Measured properties

| formula | melting point [°C], measured |
|---|---|
| CaZrO3 | 2330 |
| Be(NO3)2(H2O)3 | 60 |
| Pm | 1032 |
| La2C3 (body-centered cubic) | 1430 |
| K3BeF5 | 720 |
| AuSb2 (incongruent) | 460 |
| Bi2O3 (δ, approximate) | 830 |
| RbI (cubic) | 642 |
| BaTi3O7 | 1356 |
| CoSb (approximate) | 1193 |
| NiO (Fm-3m, rock salt) | 1984 |
| La(BrO3)3(H2O)9 | 37.7 |
| Ti8S10 (incongruent (peritectic)) | 1850 |
| Cu2CdGeS4 (incongruent) | 1021 |
| Y3Sc2Al3O12 (Ia-3d, garnet) | 1900 |
| Zn2SiO4 (R-3, willemite) | 1509 |
| V2O3 | 1940 |
| YN | 2670 |
| H2SeO4(H2O)4 | -50.5 |
| LiKCrO4 | 548 |
| TlBr0.4Cl0.6 (liquidus minimum of solid solution) | 423 |
| HBO2 (III) | 176 |
| KCl (Fm-3m, B1) | 772 |
| VN (decomposes markedly at this temperature) | 2050 |